Measured properties

Experiment gives MgF2 (tetragonal, 298 K) an elastic constant C44 of 56.4 GPa. Experiments find that LiF has an elastic constant C44 of 63.2 GPa. Experiments find that KF (300 K) has an elastic constant C44 of 12.52 GPa. Experiment gives NaCl (adiabatic, 298 K) an elastic constant C44 of 12.6 GPa. Experiment gives AgCl (300 K) an elastic constant C44 of 6.16 GPa. Experiment gives InAs (F-43m, zinc blende, 300 K) an elastic constant C44 of 39.59 GPa. Experiments find that CuZn has an elastic constant C44 of 82.4 GPa. Experiment gives ZnTe (F-43m, zinc blende) an elastic constant C44 of 30.8 GPa. Experiment gives LiBr (Fm-3m, rocksalt) an elastic constant C44 of 19.3 GPa. Experiment gives Ag0.9164In0.0836 (298 K) an elastic constant C44 of 45 GPa. Experiment gives Fe0.759Ga0.241 an elastic constant C44 of 120 GPa. Experiments find that KH2PO4 (I-42d, constant electric field, 298 K) has an elastic constant C44 of 12.7 GPa.